composition	ordered moment (experimental) [μB]
HoMn2O5 (Mn4+ site, helical order, for Mn, 1.5 K)	2.9
ErRh4B4 (coherent ferromagnetic component, low temperature, for Er)	5.6
Tm (for Tm, 4.2 K)	7
Co2MnSn (Fm-3m, L2_1, for Mn)	4
V2O3 (monoclinic, for V)	1.2
Ni52Mn26Ga22 (Fm-3m, L2_1, Ni on Ni site, austenite close below Curie temperature, 2 T, for Ni)	0.13
CsNiCl3 (P63/mmc, hexagonal, for Ni, 1.6 K)	1
Pr0.5Ca0.5MnO3 (Mn4+ site, charge-ordered state, for Mn)	2.6
La2CuO4 (orthorhombic, as-grown, oxygen content not fixed, TN 70 K, for Cu)	0.17
Th2Fe17 (6c site, for Fe, 85 K)	2.8
BaFeF4 (for Fe)	4.2
La0.6Sr0.4FeO3 (R-3c, powder, rhombohedral perovskite, O2-treated, under 1% oxygen vacancies, for Fe, 290 K)	1.2